Measured properties

[experimental] ZnS (film, grown by SILAR, 600-700 A thick): optical gap = 3.7 eV